Ca(IO3)2 (at 589 nm, lautarite, least principal value) by measurement -> refractive index 1.792
Ca3Al2(SiO4)3 (Ia-3d, at 589 nm, grossularite garnet, approximate, natural mineral) by measurement -> refractive index 1.74
Ba(UO2)6O4(OH)6(H2O)8 (at 589 nm, billietite, least principal value) by measurement -> refractive index 1.76
Si (film, at 10000 nm) by measurement -> refractive index 3.5
Si by measurement -> refractive index 3.41
Mn (at 680 nm, vacuum-distilled Mn) by measurement -> refractive index 2.85
Zn(H2O)(HOAsO3) (at 589 nm, koritnigite, least principal value) by measurement -> refractive index 1.632
Cu (at 405 nm, bulk copper) by measurement -> refractive index 1.0769
HgS (α (cinnabar), along c) by measurement -> refractive index 3.201
As40S20Se40 (amorphous, at 1550 nm) by measurement -> refractive index 2.7
Pb3(CO3)2(OH)2 (rounded value) by measurement -> refractive index 2
NaNO2 (at 435.8 nm, least principal value) by measurement -> refractive index 1.3531
ZrSiO4 (I41/amd, at 589 nm, zircon, along c) by measurement -> refractive index 2.01
LiF by measurement -> refractive index 1.4
NaCa2Al5Si5O20(H2O)6 (at 589 nm, thomsonite, middle principal value) by measurement -> refractive index 1.513
Pt(NH3)5Cl(SO4)Cl (middle principal value) by measurement -> refractive index 1.674